Q: What unit cell has been measured for FePS (arsenopyrite type, 298 K)?
A: a = 5.617 Å.

Q: What unit cell has been measured for YH2.12 (δ, in two-phase Zr-Y hydride; H content from lattice parameter, 298 K)?
A: a = 5.206 Å.

Q: What unit cell has been measured for Sr(Cd0.5U0.5)O3 (perovskite type, orthorhombic)?
A: a = 6.03 Å, b = 8.42 Å, c = 5.91 Å.

Task: give the experimental result for PrHo3S6 (monoclinic, unique axis c (gamma angle given)).
Answer: unit cell a = 10.96 Å, b = 11.26 Å, c = 3.98 Å

Q: What unit cell has been measured for MnAl2O4 (Fd-3m, spinel, prepared in N2-H2, inversion parameter 0.042)?
A: a = 8.207 Å.

Q: What unit cell has been measured for TiAs (P63/mmc, α, γ'-MoC type, at 45 at.% Ti)?
A: a = 3.65 Å.

Task: give the experimental result for TiS2 (P-3m1, CdI2 type).
Answer: unit cell a = 3.405 Å, c = 5.687 Å

Task: give the experimental result for ZrCr2 (P63/mmc, C14, unbaked).
Answer: unit cell a = 5.092 Å

Q: What unit cell has been measured for NaNCS (orthorhombic, 298 K)?
A: a = 13.45 Å, b = 4.1 Å, c = 5.66 Å.

Q: What unit cell has been measured for Ba2BiInSe5 (293 K)?
A: a = 4.328 Å, b = 19.117 Å, c = 13.181 Å.

Task: give the experimental result for SnSe2 (P-3m1, CdI2 type (C6)).
Answer: unit cell c = 6.137 Å

Q: What unit cell has been measured for AgGaGe4Se10 (orthorhombic γ-phase)?
A: a = 12.413 Å.